Values from experiment

composition	unit cell (experimental)
HoB12 (cubic)	a = 7.492 Å